Reported measurements

According to lab measurements, MnTe (P63/mmc, α, NiAs type, 298 K) has a unit cell of a = 4.15 Å, c = 6.71 Å. According to lab measurements, Fe2C (η) has a unit cell of a = 4.3 Å, b = 4.7 Å, c = 2.83 Å. According to lab measurements, SrZn5 (orthorhombic Pmcn) has a unit cell of a = 5.32 Å, b = 6.72 Å, c = 13.15 Å. In the laboratory, ZnGa2O4 (Fd-3m, spinel) shows a unit cell of a = 8.33 Å. According to lab measurements, Fe2(TeO3)3(H2O)2 (emmonsite) has a unit cell of a = 7.9 Å, b = 8 Å, c = 7.62 Å. In the laboratory, YCo5 (P6/mmm, powder, CaCu5 type, graphical interpolation, not corrected for refraction, 293 K) shows a unit cell of a = 4.95 Å, c = 3.98 Å. In the laboratory, PrFe11TiN (I4/mmm, ThMn12 type) shows a unit cell of a = 8.63 Å, c = 4.87 Å. According to lab measurements, Pt2MnGa (Fm-3m, L21, 298 K) has a unit cell of a = 6.16 Å. In the laboratory, Sm6CoGe2S14 (hexagonal) shows a unit cell of a = 9.98 Å. In the laboratory, V40Fe8Ti25.3Cr26.7 (Im-3m, bcc) shows a unit cell of a = 3.02 Å. According to lab measurements, La1.95Ba0.05CuO4 (orthorhombic, nominal O4, 298 K) has a unit cell of c = 13.19 Å. In the laboratory, AgO (I41/a, powder, tetragonal) shows a unit cell of a = 6.83 Å, c = 9.12 Å. According to lab measurements, Hf (hcp) has a unit cell of a = 3.19 Å, c = 5.05 Å. In the laboratory, Zn3P2 (tP40) shows a unit cell of a = 8.12 Å. In the laboratory, CeNi2.67Sn5.44 (GdNi2.67Sn5.44 type) shows a unit cell of a = 11.93 Å. According to lab measurements, Sr2Si5N8 has a unit cell of a = 5.71 Å, b = 6.82 Å, c = 9.34 Å.